AlN (ceramic, sintered with CaO addition, typical value) by measurement -> thermal conductivity 150 W/(m K)
NiTi (martensite) by measurement -> thermal conductivity 8.5 W/(m K)
MoSi2 (tetragonal) by measurement -> thermal conductivity 50 W/(m K)
Ba8Ga15Si31 (5.6e+20 carriers per cm³, lattice part, 298 K) by measurement -> thermal conductivity 1.2 W/(m K)